Zn15Ti (incongruent (peritectic)) by measurement -> melting point 445 °C
Zr3Ge by measurement -> melting point 1587 °C
CaF2 (Yb-doped) by measurement -> melting point 1418 °C
NH4CN (under pressure, sublimes at 1 atm) by measurement -> melting point 36 °C
TlF by measurement -> melting point 322 °C
N (solid) by measurement -> melting point -209.7 °C
Na2SO4 by measurement -> melting point 883 °C
AlCl3 (above the sublimation point of 180 C) by measurement -> melting point 192 °C
MnCl2 (R-3m, CdCl2 type) by measurement -> melting point 652 °C
CaFeSiO4 (iron-monticellite, orthorhombic) by measurement -> melting point 1208 °C
NaCl by measurement -> melting point 819 °C
CrB2 (hexagonal) by measurement -> melting point 2150 °C
Pb2PuCl7 by measurement -> melting point 515 °C
Ag2SO4 by measurement -> melting point 652 °C
Na2B4O7(H2O)10 (incongruent) by measurement -> melting point 60 °C
Fe7W6 (incongruent) by measurement -> melting point 1640 °C
InCl3 by measurement -> melting point 586 °C
Tb by measurement -> melting point 1356 °C
ZrF4 (at 0.11 MPa) by measurement -> melting point 910 °C
CaAl4O7 (incongruent) by measurement -> melting point 1760 °C
AsI3 by measurement -> melting point 140 °C
(NPF2)6 (cyclic hexamer) by measurement -> melting point -45.5 °C
Nd (bcc) by measurement -> melting point 1021 °C
CaMoO4 by measurement -> melting point 1450 °C
HfBr4 (under elevated pressure) by measurement -> melting point 420 °C
Cr2N by measurement -> melting point 1650 °C
BaO (Fm-3m, NaCl type) by measurement -> melting point 2010 °C
Ca3SiO5 (incongruent, to CaO and liquid) by measurement -> melting point 2065 °C
Pd3Si (incongruent (peritectic)) by measurement -> melting point 1045 °C
Na2GeS3 (incongruent) by measurement -> melting point 590 °C
Cd(ClO4)2(H2O)2 (α, congruent, hydrate in water system) by measurement -> melting point 157.9 °C
Mg(NO3)2(H2O)2 (congruent) by measurement -> melting point 130 °C